[lab-measured] K (mostly from very low temperature heat capacity, calorimetric): Debye temperature = 91 K
[lab-measured] Ni (from gamma-ray scattering ratio at 77 and 300 K): Debye temperature = 430 K
[lab-measured] Ti3SiC2: Debye temperature = 700 K
[lab-measured] B (crystalline, Debye fit 60-150 K, calorimetric): Debye temperature = 1219 K
[lab-measured] BiPd (P21, α, monoclinic P2_1, parallel-resistor model fit, 50-310 K, resistivity): Debye temperature = 168.6 K
[lab-measured] HfN (calorimetric): Debye temperature = 421 K
[lab-measured] (NbSe4)3I (calorimetric): Debye temperature = 116 K
[lab-measured] CaO (calorimetric): Debye temperature = 560 K
[lab-measured] NiSi (film, from parallel-resistor fit to resistivity curve, resistivity): Debye temperature = 408 K
[lab-measured] Rh (mostly from very low temperature heat capacity, calorimetric): Debye temperature = 480 K
[lab-measured] Au (Fm-3m, fcc, calorimetric): Debye temperature = 185 K
[lab-measured] FeS2 (from room-temperature elastic constants, elastic, 298 K): Debye temperature = 682 K
[lab-measured] YNi3.5Al1.5 (polycrystal, under 2% second phase, calorimetric): Debye temperature = 473.1 K
[lab-measured] C (Fd-3m, diamond, approximate value): Debye temperature = 2200 K
[lab-measured] NH4Br (solid): Debye temperature = 223 K
[lab-measured] Ag (average over temperature range, calorimetric): Debye temperature = 215 K
[lab-measured] C (graphite): Debye temperature = 760 K
[lab-measured] Zn (low-temperature limit, calorimetric): Debye temperature = 336 K
[lab-measured] Na (chosen to fit specific heat at 100-300 K, calorimetric, 100 to 300 K): Debye temperature = 160 K
[lab-measured] V (elastic): Debye temperature = 412 K
[lab-measured] Y (α, at 0 K, calorimetric): Debye temperature = 244.4 K
[lab-measured] Er (for T near half the Debye temperature, calorimetric): Debye temperature = 165 K
[lab-measured] Nb (mostly from low-temperature calorimetry): Debye temperature = 275 K
[lab-measured] Ti (from data near room temperature, calorimetric): Debye temperature = 360 K